## MgSO4(H2O)7 (epsomite, calculated crystallographic density)
Measured results
density: 1.7 g/cm³

## SrCl2(H2O)6 (298 K)
Measured results
density: 2 g/cm³